Laboratory data

Q: What refractive index has been measured for Na5Al3F14 (P4/mnc, at 589 nm, chiolite, along c)?
A: 1.3.

Q: What refractive index has been measured for NaBeSi3O7(OH) (Pnma, at 589 nm, epididymite, optically positive sample, least principal value)?
A: 1.5.

Task: give the experimental result for C (Fd-3m, at 546.1 nm, diamond, type IIA).
Answer: refractive index 2.4

Task: give the experimental result for BaF2 (at 10000 nm, 293 K).
Answer: refractive index 1.4

Q: What refractive index has been measured for TiO2 (I41/amd, powder, anatase, average over orientations)?
A: 2.5.

Q: What refractive index has been measured for SiO2 (at 589 nm, quartz, before irradiation, greatest principal value)?
A: 1.6.

Q: What refractive index has been measured for Ni (at 580 nm)?
A: 1.7.

Task: give the experimental result for CaBi2O2(CO3)2 (at 589 nm, beyerite, along c).
Answer: refractive index 2

Q: What refractive index has been measured for LiNbO3 (R3c, at 600 nm, in the basal plane, 298 K)?
A: 2.3.

Q: What refractive index has been measured for Na2HAsO4(H2O)12 (at 671 nm, monoclinic, least principal value)?
A: 1.4.

Task: give the experimental result for Cs2Ni(SO4)2(H2O)6 (at 589 nm, greatest principal value, 298 K).
Answer: refractive index 1.5

Q: What refractive index has been measured for BaTiO3 (P4mm, at 546 nm, tetragonal perovskite, in the basal plane)?
A: 2.4.

Q: What refractive index has been measured for Ge (at 563.5 nm)?
A: 5.3.

Task: give the experimental result for TiO2 (I41/amd, at 589 nm, anatase, greatest principal value).
Answer: refractive index 2.6

Q: What refractive index has been measured for CdS (at 589 nm, greenockite, in the basal plane)?
A: 2.5.

Task: give the experimental result for Al2O3 (amorphous, film, at 550 nm, substrate 300 C).
Answer: refractive index 1.6

Task: give the experimental result for CaF2 (Fm-3m, fluorite).
Answer: refractive index 1.4

Q: What refractive index has been measured for Al2(PO4)F2(OH)(H2O)7 (Fddd, at 589 nm, fluellite, natural, Stenna Gwyn, least principal value)?
A: 1.5.

Q: What refractive index has been measured for GaP (F-43m, at 299792 nm, zincblende, at 1 THz)?
A: 3.3.

Q: What refractive index has been measured for Cr (at 365 nm)?
A: 1.4.

Task: give the experimental result for Zn(AsO3)(OH)(H2O) (at 589 nm, koritnigite, single value).
Answer: refractive index 1.7

Task: give the experimental result for As2S3 (amorphous, at 580 nm, 298 K).
Answer: refractive index 2.7

Task: give the experimental result for NaAl3(PO4)2(OH)4 (P21/c, at 589 nm, brazilianite, Brazil sample, middle principal value).
Answer: refractive index 1.6

Q: What refractive index has been measured for Mn3Al2Si3O12 (Ia-3d, at 589 nm, garnet)?
A: 1.8.

Task: give the experimental result for KB5O8(H2O)4 (at 217 nm, along c).
Answer: refractive index 1.5

Q: What refractive index has been measured for Cr (at 700 nm, 298 K)?
A: 3.8.

Task: give the experimental result for CuAs2O4 (at 589 nm, trippkeite, in the basal plane).
Answer: refractive index 1.9

Task: give the experimental result for MgSe (at 589 nm, cubic).
Answer: refractive index 2.4

Task: give the experimental result for BaB2(SiO4)2 (at 589 nm, middle principal value).
Answer: refractive index 1.7

Q: What refractive index has been measured for KBe2BO3F2 (at 632.8 nm, along c)?
A: 1.4.

Q: What refractive index has been measured for MnFe2O4 (at 589 nm, jacobsite, cubic)?
A: 2.3.

Q: What refractive index has been measured for Al2O3 (at 589 nm, sapphire, greatest principal value)?
A: 1.8.